Values from experiment

By experiment, one obtains for Cu2ZnSnS4 (3d3/2, for Sn) a core-level binding energy of 494.9 eV.